Reported measurements

KH2PO4 (298 K) | experimental | heat capacity 116.6 J/(mol K)
Al (Fm-3m, fcc, 298 K) | experimental | heat capacity 24.37 J/(mol K)
ZrSiO4 (I41/amd, ceramic, zircon) | experimental | heat capacity 97.8 J/(mol K)
Na2SO4 (298 K) | experimental | heat capacity 127.3 J/(mol K)